La by measurement -> heat of fusion 6.192 kJ/mol
CdI2 by measurement -> heat of fusion 20.9 kJ/mol
Ca by measurement -> heat of fusion 8.8 kJ/mol
MgI2 by measurement -> heat of fusion 29 kJ/mol
Zr (Im-3m, bcc) by measurement -> heat of fusion 18.8 kJ/mol
Re by measurement -> heat of fusion 34.08 kJ/mol
SrCl2 by measurement -> heat of fusion 16.23 kJ/mol
K2CrO4 by measurement -> heat of fusion 33 kJ/mol
TiO2 (P42/mnm, rutile) by measurement -> heat of fusion 64.9 kJ/mol
NH4HSO4 by measurement -> heat of fusion 14.27 kJ/mol
Pb by measurement -> heat of fusion 4.9 kJ/mol
Fe2SiO4 (orthorhombic) by measurement -> heat of fusion 92.17 kJ/mol
KI by measurement -> heat of fusion 24 kJ/mol
TiBr4 by measurement -> heat of fusion 13 kJ/mol
CaSiO3 (wollastonite, metastable congruent melting, 1770 K) by measurement -> heat of fusion 61.7 kJ/mol
SF6 (at -50.7 C and 2270 hPa) by measurement -> heat of fusion 5.02 kJ/mol